Reported measurements

Experiments find that LiZn(H2O)2(BP2O8)(H2O) (hexagonal) has a unit cell of a = 9.447 Å.
Experiment gives NaWO3 (E2_1 (perovskite type), listed as cubic) a unit cell of a = 3.84 Å.
Experiment gives AgCd2InS4 (possibly a solid solution composition) a unit cell of a = 4.112 Å, c = 6.709 Å.
Experiments find that NdTe3 (NdTe3 type) has a unit cell of b = 25.8 Å.
Experiment gives Pr2Co7H2.5 a unit cell of a = 5.081 Å, c = 26.3 Å.
Experiment gives FeCl2(NH3)6 (cubic) a unit cell of a = 10.19 Å.
Experiments find that TlInSe2 (I4/mcm, powder, TlSe type, 298 K) has a unit cell of a = 8.084 Å, c = 6.844 Å.
Experiment gives CaRbP3O9 (monoclinic, P21/n setting) a unit cell of a = 7.545 Å, b = 12.51 Å, c = 9.745 Å.